Laboratory data

AgCe3GeS7 (hexagonal) | measured | unit cell a = 10.13 Å, c = 5.85 Å
EuC6 (stage 1, two-layer repeat) | measured | unit cell c = 9.745 Å
Fe (Fm-3m, γ, fcc, 1223 K) | measured | unit cell a = 3.651 Å
Lu2Hf2O7 (Fm-3m, defect-fluorite) | measured | unit cell a = 5.15 Å
Ba2TiSi2O8 (film, tetragonal, sol-gel film on Si(100), annealed at 750 C, 298 K) | measured | unit cell a = 8.39 Å, c = 5.14 Å
Tb5Fe2B6 (R-3m, 298 K) | measured | unit cell a = 5.41 Å, c = 23.07 Å
YPO4 (tetragonal) | measured | unit cell a = 6.894 Å, c = 6.052 Å
V5Ge3 (P63/mcm, D8_8 type, hot-pressed specimen with 38 at-% Ge) | measured | unit cell a = 7.262 Å, c = 4.953 Å
Pd9Te4 (telluropalladinite) | measured | unit cell a = 7.456 Å, b = 13.936 Å, c = 8.842 Å
Co (Fm-3m, fcc (β-Co), phase stable above 417 °C, 293 K) | measured | unit cell a = 3.55 Å
YVO4 (tetragonal) | measured | unit cell a = 7.144 Å
Fe (Im-3m, δ, bcc, high-temperature phase) | measured | unit cell a = 2.936 Å